[experimental] Si (n-type, with Al): Schottky barrier for electrons = 0.67 eV
[experimental] Si ((001) face, n-type, effective barrier height, with PtSi): Schottky barrier for electrons = 0.85 eV
[experimental] ZnO ((000-1) face, chemically cleaned, air-exposed, ideality factor 1.1, with Ag): Schottky barrier for electrons = 0.8 eV
[experimental] PbO (n-type, highest reported value, with In, 300 K): Schottky barrier for electrons = 0.93 eV
[experimental] Si ((111) face, n-type, cleaved surface, with Pt): Schottky barrier for electrons = 0.82 eV
[experimental] Si ((100) face, n-type Si, polycrystalline silicide, with PtSi): Schottky barrier for electrons = 0.86 eV
[experimental] GaP (n-type, chemically etched surface, with Mo, 300 K): Schottky barrier for electrons = 1.13 eV
[experimental] CdTe (n-type, chemically etched (Br in methanol) surface, approximate, with Hg): Schottky barrier for electrons = 0.7 eV